{"formula": "Fe83Ga17 (Im-3m, polycrystal, A2 (bcc), as-cast, 298 K)", "source": "experimental", "unit cell": "a = 2.911 Å"}
{"formula": "AgTmS2 (Fm-3m, cubic NaCl type)", "source": "experimental", "unit cell": "a = 5.501 Å"}
{"formula": "Hg3Se2ZrCl6 (monoclinic)", "source": "experimental", "unit cell": "a = 13.113 Å, b = 7.497 Å, c = 6.633 Å"}
{"formula": "NH4Cl (solid)", "source": "experimental", "unit cell": "a = 3.9 Å"}
{"formula": "Ni2Zn3Si (Fd-3m, eta (unfilled Ti2Ni type))", "source": "experimental", "unit cell": "a = 10.718 Å"}
{"formula": "Mg3P2 (anti-Mn2O3 type)", "source": "experimental", "unit cell": "a = 12.03 Å"}
{"formula": "CoAs3 (powder, skutterudite, 298 K)", "source": "experimental", "unit cell": "a = 8.204 Å"}
{"formula": "AuSn (P63/mmc, NiAs type)", "source": "experimental", "unit cell": "a = 4.328 Å"}